| formula | hyperfine field [kOe], measured |
|---|---|
| Ni (dilute implanted Ar impurity, 25% of atoms, for Ar) | 280 |
| Pb0.5(Cu0.8Fe0.2)0.5Sr2Y0.5Ca0.5(Cu0.8Fe0.2)2O7 (powder, 1212, Fe4+ at Cu(1) site, low temperature, nominal composition, oxygen content approximate, for Fe) | 472 |
| NiF2 (for Ni, 4.2 K) | 99 |
| Rh2MnSn (Fm-3m, L2_1 Heusler, dilute Ru impurity at Rh site, for Ru, 293 K) | 136.7 |
| (Fe0.5V0.5)2O3 (for Fe, 298 K) | 430 |
| MnP (second of two lines, for Mn, 82 K) | 110.8 |
| EuZn2 (extrapolated to 0 K, for Eu) | 238 |
| Ca0.9Y2.1Sn0.9Fe4.1O12 (garnet, octahedral a site, for Sn, 295 K) | 35 |
| Er6(Fe0.5Mn0.5)23H21 (average effective field at 166Er, for Er, 4.2 K) | 6581 |
| Nd2Fe17N2.6 (18f site average, for Fe, 85 K) | 306 |
| Fe0.958C0.042 (martensite, Fe next-nearest neighbour to octahedral C, for Fe, 298 K) | 342 |
| Fe2Zr (Fd-3m, C15, for Zr) | 125 |
| Fe3B7O13Br (trigonal boracite, site B, for Fe, 4.2 K) | 110.6 |
| CoCl2(H2O)2 (internal field at proton site, zero applied field, extrapolated to 0 K, for H, 0 K) | 4.2 |
| FeOOH (powder, goethite, mineral in coal, gamma-irradiated 1800 Gy, for Fe, 90 K) | 481.3 |
| Ti0.72Fe2.28O4 (Fd-3m, spinel, Fe2+, subspectrum 3, for Fe, 4.2 K) | 281 |
| Fe3O4 (Fd-3m, magnetite, tetrahedral A site, for Fe, 300 K) | 500 |
| KFeF4 (extrapolated to 0 K, for Fe) | 540 |
| Fe3O4 (film, magnetite, lower-field sextet, laser-treated steel surface A1, for Fe, 298 K) | 458 |
| Y3Fe5O12 (octahedral 16a site, for Fe) | 486 |
| CrI3 (transferred field at 129I nucleus, for I, 21 K) | 25 |
| Ca0.3Gd2.7Sn0.3Fe4.7O12 (garnet, octahedral a site, for Sn, 95 K) | 184 |
| Eu2PdSi3 (powder, R2 site, for Eu, 4.2 K) | 255 |
| GdFe2 (amorphous, mean field, for Fe) | 248 |